Experimental results

composition & method & superconducting temperature [K] \\
\hline
LaPt2Ge2 (P21/c) & experiment & 0.41 \\
Ir0.69Y0.31 & experiment & 1.98 \\
Hg (solid, zero field) & experiment & 4.2 \\
In2Bi (hexagonal) & experiment & 5.6 \\
(Gd0.667Ce0.333)4(La0.333Ba0.333Sr0.333)4Cu6O18.8 & experiment & 38 \\
Al (Fm-3m, fcc) & experiment & 1.18 \\
YBa2Cu3O6.5 (underdoped, zero field) & experiment & 46 \\
Tl2Ba2Ca2Cu3O10 (ceramic, 2223, tetragonal, zero resistance; annealed 150 h at 750 C in sealed evacuated quartz; nominal Tl1.7Ba2Ca2.3Cu3Oz) & experiment & 125.8 \\
DyBa2Cu3O7 (orthorhombic Y123 type, oxygen content 7-x) & experiment & 92.7 \\
V3Ga (Pm-3n, A15) & experiment & 16.5 \\
Bi2Sr2CaCu2O8 (film, inflection point, oxygen-enriched (O8+delta), 400 nm film) & experiment & 86 \\
(Hg0.7Tl0.3)2Ba2YCu2O8 (I4/mmm, O8-delta) & experiment & 12 \\